Measured properties

Experiment gives Be a bulk modulus of 115.1 GPa. Experiments find that LaSe has a bulk modulus of 74 GPa. Experiments find that NaCa2Mg4AlSi6Al2O22(OH)2 (C2/m, pargasite) has a bulk modulus of 97 GPa. Experiment gives Li (cubic, from single-crystal elastic constants, 195 K) a bulk modulus of 12 GPa. Experiment gives CuFe2S3 (cubanite, isothermal, pressure derivative assumed 4) a bulk modulus of 55.3 GPa. Experiments find that Si3N4 has a bulk modulus of 249 GPa. Experiments find that N (solid) has a bulk modulus of 1.2 GPa. Experiments find that Au has a bulk modulus of 166.4 GPa. Experiment gives Na0.1Ca0.9Al1.9Si2.1O8 (plagioclase) a bulk modulus of 82 GPa. Experiments find that Ni (cubic, 298 K) has a bulk modulus of 185.97 GPa. Experiments find that HfGeO4 (I41/a, scheelite) has a bulk modulus of 242 GPa. Experiment gives FeS2 (pyrite) a bulk modulus of 158 GPa.